composition, source, hole mass [m_e]
CdTe (heavy holes), experimental, 0.66
"CdTe (F-43m, zincblende, along [111], light holes)", experimental, 0.14
"Ge (split-off, 300 K)", experimental, 0.084
"Ge (Fd-3m, diamond, B parallel to [111], light holes, 4 K)", experimental, 0.043
GaSb (split-off), experimental, 0.15
"C (Fd-3m, diamond, 300 K)", experimental, 1.1
"Mg2Sn (Fm-3m, antifluorite)", experimental, 1.3
"ZnSe (approximate value, highest valence band, 298 K)", experimental, 0.6
Si (conductivity), experimental, 0.37
"InAs (F-43m, zinc blende, heavy holes, 300 K)", experimental, 0.41
"Cu2Se (approximate, 300 K)", experimental, 0.5
GaSb (averaged value), experimental, 0.5